Reported measurements

## W3O (Pm-3n, A15)
Measured results
density: 14.8 g/cm³

## CuSCN (288 to 298 K)
Measured results
density: 2.85 g/cm³